PdTl₂ is a metal (Eg = 0 eV). What is the energy gap of Pb₂Pd? It has none, as it is a metal. Pd₃Ag₂S is metallic, so its energy gap is 0 eV. The energy gap in palladium(II) sulfide amounts to 1.6 eV. Palladium diphosphide (Eg = 0.65 eV) is a semiconductor. Pd₂YSn is a metallic conductor, and has no energy gap.